Measured properties

K2BaNi(NO2)6 (cubic) was studied experimentally, and its unit cell equals a = 10.73 Å.
As measured, Nb0.15Tc0.85 (I-43m, α-Mn type) is found to have a unit cell of a = 9.547 Å.
SiO2 (β-quartz) was studied experimentally, and its unit cell equals a = 5.01 Å, c = 5.446 Å.
As measured, BaYb0.5Ta0.5O3 (Fm-3m, (NH4)3FeF6 type) is found to have a unit cell of a = 8.39 Å.
As measured, Zr3Sc4O12 (R-3) is found to have a unit cell of a = 9.37 Å, c = 8.71 Å.
As measured, TiN (TiN type, face-centred cubic) is found to have a unit cell of a = 4.24 Å.
K2Cd3Te4 (orthorhombic, 193 K) was studied experimentally, and its unit cell equals a = 15.137 Å, b = 11.307 Å, c = 7.292 Å.
Sr2La8(SiO4)6O2 (P63/m, apatite) was studied experimentally, and its unit cell equals a = 9.69 Å, c = 7.22 Å.
La2Y4Ni21 (R-3m, 3R, Gd2Co7 type) was studied experimentally, and its unit cell equals a = 4.98 Å, c = 36.43 Å.
As measured, DyIr1.1Sn3.6 (cubic, approximate composition) is found to have a unit cell of a = 13.766 Å.
Sr3C60 (fcc) was studied experimentally, and its unit cell equals a = 14.144 Å.
As measured, In2O3 (bcc) is found to have a unit cell of a = 10.11 Å.
LiSrH3 (inverse perovskite) was studied experimentally, and its unit cell equals a = 3.833 Å.
As measured, (NH4)3Nb2NBr10 (P4/mnc) is found to have a unit cell of a = 7.278 Å, c = 19.328 Å.
Ba10(ReO5)6Cl2 (P63cm, apatite) was studied experimentally, and its unit cell equals a = 10.926 Å.
ThMn2 (P63/mmc, C14) was studied experimentally, and its unit cell equals a = 5.485 Å, c = 8.896 Å.